{"formula": "AlN (ceramic, sintered at 1750 C with CaF2 and YF3 additives)", "source": "lab-measured", "thermal conductivity [W/(m K)]": 180}
{"formula": "MgO (cubic, 500 K)", "source": "lab-measured", "thermal conductivity [W/(m K)]": 32}
{"formula": "Si3N4 (hexagonal, 293 K)", "source": "lab-measured", "thermal conductivity [W/(m K)]": 11.7}
{"formula": "SiO2 (amorphous, vitreous silica, approximate value, 123 K)", "source": "lab-measured", "thermal conductivity [W/(m K)]": 0.85}
{"formula": "SiC (ceramic, 98% SiC with 1-2% Si, 2-5% porosity, 1273 K)", "source": "lab-measured", "thermal conductivity [W/(m K)]": 21}
{"formula": "CaSO4(H2O)2 (gypsum)", "source": "lab-measured", "thermal conductivity [W/(m K)]": 1.1}
{"formula": "SiC (ceramic)", "source": "lab-measured", "thermal conductivity [W/(m K)]": 40}
{"formula": "H2 (solid, para with 0.5% ortho, 2.5 K)", "source": "lab-measured", "thermal conductivity [W/(m K)]": 100}
{"formula": "N2 (solid, 20 K)", "source": "lab-measured", "thermal conductivity [W/(m K)]": 0.4}
{"formula": "Ti3AlC2 (lattice part, Wiedemann-Franz electronic part subtracted, 298 K)", "source": "lab-measured", "thermal conductivity [W/(m K)]": 19}
{"formula": "BeO (1400 K)", "source": "lab-measured", "thermal conductivity [W/(m K)]": 25}
{"formula": "Fe (300 K)", "source": "lab-measured", "thermal conductivity [W/(m K)]": 80.2}